{"formula": "ZrB2 (AlB2 type, for B-B)", "source": "experimental", "bond length [Å]": 1.83}
{"formula": "K2PdCl6 (for Pd-Cl)", "source": "experimental", "bond length [Å]": 2.309}
{"formula": "Na2PdS2 (Cmc21, orthorhombic, shorter of two Pd-S distances, for Pd-S)", "source": "experimental", "bond length [Å]": 2.35}
{"formula": "NaCrS2 (shortest Cr-Cr distance, not a Cr-S bond, for Cr-Cr)", "source": "experimental", "bond length [Å]": 3.53}
{"formula": "Pr2O2SO4 (C2/c, powder, monoclinic C2/c, shortest of several RE-O distances, for Pr-O)", "source": "experimental", "bond length [Å]": 2.32}
{"formula": "CrI2 (C2/m, CrI2(I), monoclinic, for Cr-I)", "source": "experimental", "bond length [Å]": 2.74}
{"formula": "NH4MgPO4(H2O)6 (average, for P-O)", "source": "experimental", "bond length [Å]": 1.537}
{"formula": "Cs2Te4O12 (R-3m, Te(2) site, two shorter bonds, for Te-O)", "source": "experimental", "bond length [Å]": 1.886}
{"formula": "KBr (face-centered cubic alkali halide, for K-Br)", "source": "experimental", "bond length [Å]": 3.29}
{"formula": "C (diamond, for C-C)", "source": "experimental", "bond length [Å]": 1.54}
{"formula": "Ni (fcc, for Ni-Ni)", "source": "experimental", "bond length [Å]": 2.487}
{"formula": "SiO2 (α-quartz, for Si-O)", "source": "experimental", "bond length [Å]": 1.61}
{"formula": "Ca19MgNa2(PO4)14 (R3c, powder, mean over 6-coordinated Mg site, shared with Ca, for Mg-O)", "source": "experimental", "bond length [Å]": 2.2196}
{"formula": "K2O (for K-O)", "source": "experimental", "bond length [Å]": 2.79}
{"formula": "Ca (Im-3m, γ (bcc), phase stable above 1010 K, for Ca-Ca)", "source": "experimental", "bond length [Å]": 3.88}
{"formula": "(NH4)2MoOBr5 (bond trans to the multiply bonded O or N, for Mo-Br)", "source": "experimental", "bond length [Å]": 2.83}
{"formula": "TiO2 (Pbca, brookite, fourth of 6 unequal bonds, for Ti-O)", "source": "experimental", "bond length [Å]": 1.99}
{"formula": "SiO2 (stishovite, for Si-O)", "source": "experimental", "bond length [Å]": 1.778}
{"formula": "Pr2Fe17 (dumbbell pair, approximate, for Fe-Fe)", "source": "experimental", "bond length [Å]": 2.39}
{"formula": "Co (for Co-Co)", "source": "experimental", "bond length [Å]": 2.49}
{"formula": "Th (Im-3m, β, bcc (A2), for Th-Th, 1723 K)", "source": "experimental", "bond length [Å]": 3.559}
{"formula": "K3Mn(CN)5NO(H2O)2 (monoclinic, for Mn-N)", "source": "experimental", "bond length [Å]": 1.66}
{"formula": "CdGeP2 (I-42d, chalcopyrite, for Cd-P)", "source": "experimental", "bond length [Å]": 2.55}
{"formula": "Ag2CrO4 (Pnma, one of three listed Cr-O distances, for Cr-O)", "source": "experimental", "bond length [Å]": 1.63}
{"formula": "SiO2 (α-cristobalite, for Si-O)", "source": "experimental", "bond length [Å]": 1.59}
{"formula": "TlI (shortest of several unequal bonds, for Tl-I)", "source": "experimental", "bond length [Å]": 3.34}
{"formula": "NiBr2(H2O)6 (monoclinic, for Ni-Br)", "source": "experimental", "bond length [Å]": 2.6}
{"formula": "MoCl5 (C2/m, NbCl5 type, terminal Cl, for Mo-Cl)", "source": "experimental", "bond length [Å]": 2.24}
{"formula": "NaHF2 (R-3m, CsCl2I type, for Na-F)", "source": "experimental", "bond length [Å]": 2.3}
{"formula": "SO2(NHAg)2 (P21/c, for S-N)", "source": "experimental", "bond length [Å]": 1.6}
{"formula": "USb (Fm-3m, NaCl type (B1), for U-Sb)", "source": "experimental", "bond length [Å]": 3.102}
{"formula": "K (for K-K)", "source": "experimental", "bond length [Å]": 4.63}